Measured properties

Q: What ordered moment has been measured for Fe3Sn (P63/mmc, D0_19, for Fe, 77 K)?
A: 2.27 μB.

Q: What ordered moment has been measured for TbP (Fm-3m, for Tb)?
A: 6.2 μB.

Task: give the experimental result for RuSr2GdCu2O8 (P4/mmm, for Gd, along c).
Answer: ordered moment 7 μB

Q: What ordered moment has been measured for UPd2Al3 (for U)?
A: 0.8 μB.

Q: What ordered moment has been measured for TmCrO3 (distorted perovskite, low-temperature saturated moment, for Tm)?
A: 0.8 μB.

Q: What ordered moment has been measured for UAs (low-temperature ordered state, for U)?
A: 2.25 μB.

Task: give the experimental result for PrBa2Cu3O6.92 (Cu2 site, saturation, for Cu).
Answer: ordered moment 0.58 μB

Q: What ordered moment has been measured for NiF2 (for Ni)?
A: 2 μB.

Task: give the experimental result for CsVCl3 (P63/mmc, CsNiCl3 type, for V).
Answer: ordered moment 1.97 μB

Q: What ordered moment has been measured for La(Fe0.91Al0.09)13 (Fm-3c, NaZn13 type, FeII site (icosahedron), for Fe)?
A: 2.14 μB.

Q: What ordered moment has been measured for NpRhGa5 (just below the first-order transition TN2, for Np, along [110])?
A: 0.6 μB.

Q: What ordered moment has been measured for CeCu2Ge2 (for Ce)?
A: 1 μB.

Q: What ordered moment has been measured for LaErO3 (Pnma, for Er, 1.5 K)?
A: 6.34 μB.

Q: What ordered moment has been measured for Y2Fe14BN0.317 (P42/mnm, 4c site, for Fe, 300 K)?
A: 1.31 μB.

Q: What ordered moment has been measured for PrBa2Cu3O7 (for Pr)?
A: 0.79 μB.

Q: What ordered moment has been measured for Li0.07Mn0.93Se (NaCl type, printed per metal atom, for Mn, 4.2 K)?
A: 4.25 μB.